Measured properties

Measurements on Ac2O3 (La2O3 type, mean M-O distance, seven-coordinate metal, for Ac-O) yield a bond length of 2.61 Å. By experiment, one obtains for Fe3(SO4)4(H2O)14 (P-1, roemerite, Fe(2)-O(14), Fe3+ site, water oxygen, for Fe-O) a bond length of 2.025 Å.